Experimental results

compound, source, optical gap [eV]
"Si (amorphous, film, hydrogenated (a-Si:H), plasma-deposited at 250 C, optical transmission)", measured, 1.85